Experimental results

formula & method & diffusion prefactor D0 [cm²/s] \\
\hline
Cu0.989Ni0.011 (for Cu) & experiment & 1.86 \\
Ni (chemical diffusion, 0-0.93 at% Mo, for Mo, 1423 to 1673 K) & experiment & 3 \\
SmPO4 (P21/c, monazite, 3He, synthetic, for He) & experiment & 0.333 \\
Ag (for In, 865 to 1210 K) & experiment & 0.412 \\
Pb0.8973Tl0.1027 (polycrystal, for Tl, 479 to 596 K) & experiment & 0.361 \\
FeO (Fm-3m, polycrystal, wüstite, for Fe, 970 to 1270 K) & experiment & 0.118 \\
Co (for Co) & experiment & 0.367 \\
NiO (for Ni, 1453 to 2033 K) & experiment & 0.0477 \\
TiO2 (for O, 1223 to 1673 K) & experiment & 0.017 \\
Cu (impurity diffusion, for Ag) & experiment & 0.63 \\
ZnO (in oxygen, for Zn, 1073 to 1673 K) & experiment & 1.3 \\
Ta (bcc, high-temperature Arrhenius regime, above room-temperature bend, for H) & experiment & 0.00044 \\
Si (for Al) & experiment & 1.385 \\
Tl (alpha, for Ag, in the basal plane, 350 to 480 K) & experiment & 0.038 \\
Na2Si3O7 (amorphous, glass, self-diffusion, for Na, 523 to 723 K) & experiment & 0.000819 \\
ZnSe (Se-saturated, from two data points, for Se) & experiment & 0.23 \\